Laboratory data

SiO2 (amorphous, bulk value, 298 K) by measurement -> Young's modulus 73 GPa
BaTiO3 by measurement -> Young's modulus 145 GPa